As measured, TaS3 (P21/m, monoclinic, Ta I-S(1), triangular base, for Ta-S) is found to have a bond length of 2.495 Å.
As measured, NaH (for Na-H) is found to have a bond length of 2.44 Å.
ZrTe3 (P21/m, ZrSe3 type, variant B, shortest metal-chalcogen distance, for Zr-Te) was studied experimentally, and its bond length equals 2.771 Å.
SrCd2Ge2 (I4/mmm, ThCr2Si2 type, for Ge-Ge) was studied experimentally, and its bond length equals 2.54 Å.
As measured, Mg0.3Fe0.7SiO3 (ferrohypersthene (orthopyroxene), mean of 6 bonds, M1 site, for (Mg,Fe)-O) is found to have a bond length of 2.104 Å.
As measured, YbFe2O4 (R-3m, for Yb-O) is found to have a bond length of 2.24 Å.
Y2O3 (Ia-3, cubic C-type (bixbyite), shortest bond at the C2 yttrium site, for Y-O) was studied experimentally, and its bond length equals 2.249 Å.
CaMgSi2O6 (C2/c, diopside, Mg-O(2) bond, two equal, for Mg-O) was studied experimentally, and its bond length equals 2.05 Å.
As measured, SiS2 (Ibam, C42, for Si-S) is found to have a bond length of 2.144 Å.
As measured, CrO2 (P42/mnm, rutile, for Cr-O) is found to have a bond length of 1.9 Å.
As measured, Mg3Al2Si3O12 (Ia-3d, pyrope garnet, for Al-O, 298 K) is found to have a bond length of 1.887 Å.
As measured, TiO (Fm-3m, NaCl type (B1), for Ti-O) is found to have a bond length of 2.088 Å.
Co2Y3 (Pnnm, for Co-Co) was studied experimentally, and its bond length equals 2.37 Å.
Co (β, fcc, for Co-Co) was studied experimentally, and its bond length equals 2.511 Å.
Mg2SiO4 (Pnma, olivine, mean, octahedral site A(2); natural crystal, about 10% Fe, for Mg-O) was studied experimentally, and its bond length equals 2.14 Å.
TiO2 (P42/mnm, rutile, four shorter bonds of octahedron, for Ti-O) was studied experimentally, and its bond length equals 1.948 Å.
SNSb2F11 (P21/c, corrected for libration, for S-N) was studied experimentally, and its bond length equals 1.42 Å.
Rb3BiBr6 (average of six bonds, for Bi-Br) was studied experimentally, and its bond length equals 2.849 Å.
Rb2As2F10O(H2O) (As(2) to bridging O, for As-O) was studied experimentally, and its bond length equals 1.73 Å.
As measured, Co2(OH)3Cl (R-3m, powder, Co(I)-OH distance, for Co-O) is found to have a bond length of 2.12 Å.
Ba1.14Mo8O16 (triclinic, Mo(1)-O(8), distorted clusters, for Mo-O) was studied experimentally, and its bond length equals 1.894 Å.
HfSe3 (P21/m, ZrSe3 type, variant B, intrachain chalcogen pair, for Se-Se) was studied experimentally, and its bond length equals 2.333 Å.
EuFBr (P4/nmm, matlockite type (PbFCl), four short Eu-Br contacts, for Eu-Br) was studied experimentally, and its bond length equals 3.209 Å.
Cs2IrCl6 (for Ir-Cl) was studied experimentally, and its bond length equals 2.332 Å.
As measured, NaCl (Fm-3m, rock-salt, for Na-Cl) is found to have a bond length of 2.789 Å.
As measured, V7O13 (P-1, Magnéli phase, triclinic, V4-V6 sites, in chain, metallic phase, for V-V, 298 K) is found to have a bond length of 2.86 Å.
As measured, NdCoO3 (perovskite, for Co-O) is found to have a bond length of 1.89 Å.
As measured, VF5 (shortest of several distances, for V-F) is found to have a bond length of 1.65 Å.
As measured, Sr0.9Ce0.1MnO3 (Pm-3m, cubic perovskite, for Mn-O, 350 K) is found to have a bond length of 1.911 Å.
As measured, La2CuO4 (in-plane bond of elongated CuO6 octahedron, for Cu-O, in the basal plane) is found to have a bond length of 1.9 Å.
As measured, AgI (P63mc, wurtzite, average over the four bonds, for Ag-I) is found to have a bond length of 2.813 Å.
CdTe (zincblende, for Cd-Te) was studied experimentally, and its bond length equals 2.81 Å.